[measured] Ag2Ga2SiSe6 (at fixed absorption level 300 cm-1, optical transmission, 300 K): optical gap = 1.96 eV
[measured] Al2O3 (amorphous, film, anodic oxide film, approximate value): optical gap = 6.3 eV
[measured] Ca5Mg4(VO4)6 (powder, garnet, diffuse reflectance): optical gap = 2.59 eV
[measured] GaP (optical absorption edge extrapolation): optical gap = 2.36 eV
[measured] RuGa2 (298 K): optical gap = 0.85 eV
[measured] TiO2 (film, indirect, sputtered at 250 W, anatase or anatase-rutile mixture, Tauc plot): optical gap = 3.2 eV
[measured] Ir3Si5 (P21/c, monoclinic, direct transitions, optical measurements): optical gap = 1.56 eV
[measured] BiIO4 (powder, indirect, hydrothermal 24 h, 30 nm crystallites, diffuse reflectance Tauc plot): optical gap = 3.2 eV